Values from experiment

formula & method & pressure derivative of the bulk modulus \\
\hline
NH4ClO4 (solid, isothermal, FC-75 or NaCl medium, 298 K) & experiment & 11 \\
GdMnO3 (Pnma, powder, orthorhombic distorted perovskite, Birch-Murnaghan fit to 41.6 GPa, 298 K) & experiment & 3.2 \\
MgSiO3 (low-pressure clinoenstatite, 300 K) & experiment & 4.5 \\
FeSi (zero-pressure value from fit to data up to 50 GPa, 300 K) & experiment & 3.5 \\
Hg (solid) & experiment & 6.4 \\
MgF2 (P42/mnm, rutile) & experiment & 5.2 \\
NaCl (Fm-3m, NaCl structure, Murnaghan fit to 45 kbar) & experiment & 4.9 \\
RbI (NaCl structure, from pressure derivatives of single-crystal elastic constants) & experiment & 5.4 \\
CsI & experiment & 5.9 \\
MgO (Fm-3m, powder, periclase, isothermal) & experiment & 4.7 \\
Si3N4 (α) & experiment & 4 \\
Xe (P63/mmc, hcp, high-pressure phase) & experiment & 4.9 \\